Measurements on Pb(H2O)10Zn12(OH)20(H2O)(SO4)3 (haywoodite, directly measured) yield a density of 3.27 g/cm³.
By experiment, one obtains for Fe (Fm-3m, γ, fcc, 1223 K) a density of 7.58 g/cm³.
By experiment, one obtains for InCl (cubic, 298 K) a density of 4.19 g/cm³.
By experiment, one obtains for YbOF a density of 9.25 g/cm³.
By experiment, one obtains for MgAl2O4 a density of 3.65 g/cm³.
By experiment, one obtains for Bi0.95Sm0.05FeO3 (ceramic, X-ray density, nominal composition, minor impurity phases present) a density of 8.38 g/cm³.
By experiment, one obtains for B (β-tetragonal (T-192)) a density of 2.36 g/cm³.
By experiment, one obtains for KNO3 (specific gravity relative to water) a density of 2.058 g/cm³.